Experiment gives K0.5Na0.5Ta0.05Nb0.95O3 (ceramic, doped with 0.4 mol% Fe, 93% dense, at 1 kHz) a static permittivity of 490.
Experiments find that BaTiO3 (point group 4mm, in the basal plane) has a static permittivity of 2000.
Experiment gives Sb2Se3 (approximate, at 10 GHz) a static permittivity of 110.
Experiment gives CaTiO3 (perovskite) a static permittivity of 170.
Experiments find that Ca5Nb2Ti0.2Zr0.8O12 (ceramic, at microwave frequency (about 4 GHz)) has a static permittivity of 34.
Experiment gives BeO (ceramic, 99.5% BeO co-fired tape, 298 K) a static permittivity of 6.6.
Experiments find that ZnSe (high frequency, clamped) has a static permittivity of 9.1.
Experiments find that BN (hexagonal, along a, 298 K) has a static permittivity of 6.8.
Experiments find that KBr (Fm-3m, NaCl structure, 300 K) has a static permittivity of 4.9.
Experiment gives ZnTe a static permittivity of 10.
Experiment gives Al2O3 (R-3c, ceramic, α (corundum), 99% Al2O3 ceramic, 1273 K) a static permittivity of 11.
Experiments find that Na0.49K0.49Ba0.02Nb0.98Sn0.0016Ti0.0184O3 (ceramic, 95.1% dense) has a static permittivity of 410.
Experiments find that Pb(Zr0.376Ti0.424Zn0.0417Mn0.025Nb0.1333)O3 (ceramic, perovskite, tetragonal, at 1 kHz, 96% dense, sintered with Li-containing additive, 298 K) has a static permittivity of 1230.
Experiment gives BaTiO3 (ceramic, perovskite, tetragonal, free (constant stress), poled, along perpendicular to poling) a static permittivity of 1450.
Experiments find that Ca16Li18Sm24Ti63O187 (ceramic, perovskite, microwave frequency) has a static permittivity of 105.
Experiment gives Pb(Mg0.3333Nb0.6667)0.67Ti0.33O3 (ceramic, perovskite, constant stress, near morphotropic phase boundary) a static permittivity of 5000.
Experiment gives SiO2 (amorphous, film, wet thermal oxide, at 1 MHz) a static permittivity of 3.9.
Experiments find that Ba0.5Sr0.5TiO3 (film, at 100 kHz, film deposited at 25% OMR (oxygen mixing ratio), 298 K) has a static permittivity of 151.
Experiments find that Zn1.7Ti0.14Zr0.56Fe0.6O4 (β) has a static permittivity of 34.
Experiments find that HgSe (F-43m, zincblende, 298 K) has a static permittivity of 25.
Experiments find that H2O (ice, from Curie-Weiss fit to data, along c, 233 K) has a static permittivity of 129.
Experiment gives LiNbO3 (along a) a static permittivity of 84.
Experiment gives Ba6Nb4TiO18 (ceramic, microwave frequency) a static permittivity of 45.
Experiments find that K0.5Bi0.5TiO3 (ceramic, at 10 kHz, lossy (tan delta 0.512), 298 K) has a static permittivity of 511.